Measured properties

CdTe (at 28000 nm, d14) was studied experimentally, and its second-harmonic coefficient equals 60 pm/V. As measured, LiB3O5 (d22, principal dielectric axes) is found to have a second-harmonic coefficient of 0.04 pm/V. Ba6Ti2Nb8O30 (at 1064 nm, tetragonal, d31) was studied experimentally, and its second-harmonic coefficient equals 9.7 pm/V. As measured, K0.8Na0.2Ba2Nb5O15 (at 1064 nm, d31) is found to have a second-harmonic coefficient of 14 pm/V. As measured, BiB3O6 (d25) is found to have a second-harmonic coefficient of 2.4 pm/V. As measured, CuBr (at 10600 nm, cubic, d14) is found to have a second-harmonic coefficient of 8 pm/V. KTiOAsO4 (at 1064 nm, orthorhombic, d31) was studied experimentally, and its second-harmonic coefficient equals 2.8 pm/V. LiNbO3 (at 1150 nm, d31) was studied experimentally, and its second-harmonic coefficient equals -5.4 pm/V. BaTiO3 (at 1058 nm, tetragonal, d15) was studied experimentally, and its second-harmonic coefficient equals -14 pm/V. LiTaO3 (at 1064 nm, rhombohedral, d33) was studied experimentally, and its second-harmonic coefficient equals 14 pm/V. KSrCO3F (d22) was studied experimentally, and its second-harmonic coefficient equals 0.5 pm/V. PbTiO3 (at 1064 nm, d33, 4mm phase) was studied experimentally, and its second-harmonic coefficient equals 7.5 pm/V. As measured, CdGeAs2 (d36, for mid-IR use) is found to have a second-harmonic coefficient of 236 pm/V. GaSe (d22, for mid-IR use) was studied experimentally, and its second-harmonic coefficient equals 54 pm/V. As measured, Y0.57La0.72Sc2.71(BO3)4 (d11) is found to have a second-harmonic coefficient of 1.4 pm/V. BaB2O4 (at 1060 nm, β, d22, sign undetermined) was studied experimentally, and its second-harmonic coefficient equals 2 pm/V.